| Material | E_g (eV) |
|---|---|
| ZrV2 | 0 |
| ZrNi2Ga | 0 |